Measured properties

Researchers measured Ni3Ga (fcc, ordered, Fe impurity, 0.9 at.% Fe doped, 12 kOe field, for Fe, 8 K) and found that its ordered moment is 2.9 μB.
Researchers measured Ni0.8Mn0.2 (in 20 kOe field, for Ni, 96 K) and found that its ordered moment is 0.292 μB.
When FePd (P4/mmm, CuAu type, ordered state, for Pd) is measured, the ordered moment is 0.3 μB.
When Ni52Mn26Ga22 (Fm-3m, L2_1, Mn on Mn site, austenite close below Curie temperature, 2 T, for Mn) is measured, the ordered moment is 1.283 μB.